Reported measurements

CdS (clamped, hexagonal 6mm, in the basal plane) by measurement -> static permittivity 8.7
Fe3(PO4)2(H2O)8 (vivianite, at radio frequency) by measurement -> static permittivity 6.07